Values from experiment

As measured, TiC0.62 (298 to 1273 K) is found to have a linear thermal expansion coefficient of 8.6 10⁻⁶/K.

CaAl2Si2O8 (anorthite) was studied experimentally, and its linear thermal expansion coefficient equals 4 10⁻⁶/K.

LiAlSiO4 (hexagonal, in the basal plane, 573 to 1173 K) was studied experimentally, and its linear thermal expansion coefficient equals 8.2 10⁻⁶/K.

As measured, Se (gray) is found to have a linear thermal expansion coefficient of 37 10⁻⁶/K.

CeNi (peak value, near 100 K, along a, 100 K) was studied experimentally, and its linear thermal expansion coefficient equals 200 10⁻⁶/K.

MgO (ceramic, 93.3% dense, 298 to 673 K) was studied experimentally, and its linear thermal expansion coefficient equals 13 10⁻⁶/K.

ZrC (293 to 1273 K) was studied experimentally, and its linear thermal expansion coefficient equals 7 10⁻⁶/K.

HBr (Fm-3m, I, 130 K) was studied experimentally, and its linear thermal expansion coefficient equals 225 10⁻⁶/K.

TiAl (P4/mmm, L1_0) was studied experimentally, and its linear thermal expansion coefficient equals 11 10⁻⁶/K.

As measured, SiO2 (amorphous, fused silica, mean over range, 273 to 1273 K) is found to have a linear thermal expansion coefficient of 0.5 10⁻⁶/K.

As measured, WSi2 (ceramic, mean up to the upper temperature) is found to have a linear thermal expansion coefficient of 8.3 10⁻⁶/K.

Nb (polycrystal, bcc, reactor grade, unalloyed) was studied experimentally, and its linear thermal expansion coefficient equals 7.3 10⁻⁶/K.

AlN (P63mc, wurtzite, 298 to 1623 K) was studied experimentally, and its linear thermal expansion coefficient equals 6 10⁻⁶/K.

As measured, Au (polycrystal, 83 to 289 K) is found to have a linear thermal expansion coefficient of 13 10⁻⁶/K.

LiTaO3 (along a) was studied experimentally, and its linear thermal expansion coefficient equals 16 10⁻⁶/K.

U2O(PO4)2 (β, along a) was studied experimentally, and its linear thermal expansion coefficient equals 0.3 10⁻⁶/K.